Reported measurements

| compound | monoclinic angle β [°], measured |
|---|---|
| Na3(UO2)2F3(OH)4(H2O)2 | 94.76 |
| Ho2Ni15B6 (Ho2Ni15B6 type) | 94.23 |
| La0.95Tb0.05NbO4 (powder, monoclinic) | 94.091 |
| Mg3(PO4)2 (sarcopside) | 90.9 |
| Na2Mn5FeAl(PO4)6 (bobfergusonite) | 97.2 |
| Co3(AsO4)2 | 93.42 |
| Ca2B6O11(H2O)13 (inyoite) | 114.03 |
| KMg0.8Fe1.1Al0.1Si4O10(OH)2 (celadonite) | 100.43 |
| Te3Cl2 (monoclinic) | 100.86 |
| Na5Ca2Al(PO4)4 (monoclinic) | 119.34 |
| MgAl2(PO4)2(OH)2 (lazulite) | 120.55 |
| Al2(PO4)(SO4)(OH)(H2O)9 (sanjuanite, monoclinic) | 98.255 |
| Ag2MnSnS4 (monoclinic) | 90 |
| CdSO3 | 100 |
| Ca2LaSbO6 (powder, monoclinic double perovskite) | 89.99 |
| Cs8Sn10O4S20(H2O)13 (monoclinic) | 91.71 |